Values from experiment

composition & method & electron affinity [eV] \\
\hline
NaCl & experiment & 0.4 \\
C (Fd-3m, (111) face, diamond) & experiment & -0.7 \\
Nb2O5 (from conduction band minimum versus vacuum) & experiment & 4.25 \\
NaI & experiment & 1.5 \\